Values from experiment

| compound | unit cell, experimental |
|---|---|
| Fe2.52Si0.48O4 (powder, spinelloid V) | b = 8.932 Å, c = 8.355 Å |
| Ni3.08Sn4 | a = 12.199 Å, b = 4.061 Å, c = 5.224 Å |